Experimental results

TiO2 (ceramic, 0% porosity, 873 K) by measurement -> thermal conductivity 3.3 W/(m K)